When NH4H2PO4 (tetragonal, along c, 223 to 323 K) is measured, the linear thermal expansion coefficient is 4.2 10⁻⁶/K.
Researchers measured U (α, along b, 298 K) and found that its linear thermal expansion coefficient is 0.6 10⁻⁶/K.